Cu2MnAl (per Mn atom) by measurement -> saturation moment per atom 0.875 μB
Co (total moment, spin plus orbital) by measurement -> saturation moment per atom 1.66 μB
DyFe10V2 (I4/mmm, ThMn12 type, 4.2 K) by measurement -> saturation moment per atom 0.512 μB
Mn1.5Cr(CN)6 (powder, Prussian blue type, fcc, per formula unit without water; hydrated) by measurement -> saturation moment per atom 0.302 μB
La0.95Sr0.05MnO3 (R-3c, polycrystal, rhombohedral perovskite, 10 K) by measurement -> saturation moment per atom 0.644 μB
Ni0.9433Si0.0567 (solid solution, from saturation magnetisation at 0 K, 0 K) by measurement -> saturation moment per atom 0.41 μB
Ni0.72Ti0.16Fe2.12O4 (Fd-3m, spinel, 10 K) by measurement -> saturation moment per atom 0.2736 μB
MnNiSi0.6Ge0.4 (at 21.6 kOe, 4.2 K) by measurement -> saturation moment per atom 0.903 μB
Co2TiGe (Fm-3m, L2_1) by measurement -> saturation moment per atom 0.485 μB
Ni0.9573Mo0.0427 (extrapolated to 0 K, 0 K) by measurement -> saturation moment per atom 0.37 μB
Ni0.68Fe2.32O4 (Fd-3m, spinel, 10 K) by measurement -> saturation moment per atom 0.3684 μB
Ni0.979W0.021 by measurement -> saturation moment per atom 0.49 μB
Co2TiGa (Heusler) by measurement -> saturation moment per atom 0.188 μB
MnAl0.90Fe0.10F5 by measurement -> saturation moment per atom 0.329 μB
Er3Co11B4 (at 14 T, 4.2 K) by measurement -> saturation moment per atom 0.789 μB
NdNi4B by measurement -> saturation moment per atom 0.283 μB